The bandgap in Sb₅O₇I amounts to around 3.3 eV. Another example is HgSb₄S₈, with a bandgap of around 1.68 eV. Ag₃SbS₃ is a semiconductor. Its bandgap is 1.8 eV. SbSn is a metallic conductor, and has no bandgap.